Reported measurements

Researchers measured Ag (for Ag, 943 to 1213 K) and found that its diffusion prefactor D0 is 0.72 cm²/s.

Researchers measured Ti (Im-3m, polycrystal, β, lower-energy term of two listed, for P, 1223 to 1873 K) and found that its diffusion prefactor D0 is 0.0036 cm²/s.

When Fe (Im-3m, polycrystal, α, ferromagnetic, for Sn, 973 to 1033 K) is measured, the diffusion prefactor D0 is 5.4 cm²/s.

Researchers measured CdS (slow component, for Zn, 993 to 1273 K) and found that its diffusion prefactor D0 is 1.27e-09 cm²/s.

Researchers measured Ni0.747Al0.253 (Pm-3m, L1_2 (Cu3Au type), for Ni, 1193 to 1553 K) and found that its diffusion prefactor D0 is 1 cm²/s.

Researchers measured Fe (Fm-3m, γ, for Mn) and found that its diffusion prefactor D0 is 0.48 cm²/s.

When CsI (for I, 683 to 813 K) is measured, the diffusion prefactor D0 is 2.1 cm²/s.

Researchers measured GaAs (low concentration limit, 8.5e-3 atm As, for Mn) and found that its diffusion prefactor D0 is 0.65 cm²/s.